compound	cohesive energy (measured) [kJ/mol]
Zn (atomization enthalpy at 0 K, 0 K)	130
Ne (solid, sublimation heat)	2.14